Band gap
- LiGaGe2Se6: 2.64 eV
- BaCdGeS4: 2.58 eV
- Cs4GeP4Se12: 2.0 eV
- AlGe2: 0 eV